When TiP0.95 (hexagonal) is measured, the density is 3.95 g/cm³. Researchers measured Na2ZrSi2O7 (P-1, triclinic, X-ray density) and found that its density is 3.34 g/cm³. When MgAl2O4 (Fd-3m, spinel, natural sample, Ceylon) is measured, the density is 3.58 g/cm³. Researchers measured S (β (monoclinic), 298 K) and found that its density is 1.96 g/cm³. When K2S3 is measured, the density is 2.146 g/cm³. Researchers measured ZnO (P63mc, zincite, specific gravity of natural gem) and found that its density is 5.7 g/cm³. When KHSO4 (mercallite) is measured, the density is 2.31 g/cm³. Researchers measured TiC (Fm-3m, rock salt (B1), from lattice constant) and found that its density is 4.938 g/cm³.